Reported measurements

## Ba2.7Sr2.3Nb10O30 (tungsten bronze type, 373 K)
Measured results
spontaneous polarisation: 17 μC/cm²

## Pb(Mn0.0667Nb0.1333Zr0.416Ti0.384)O3 (film, perovskite, saturation polarisation from loop at 1 kHz, polycrystalline film)
Measured results
spontaneous polarisation: 36 μC/cm²

## YMnO3 (hexagonal, bulk)
Measured results
spontaneous polarisation: 5.5 μC/cm²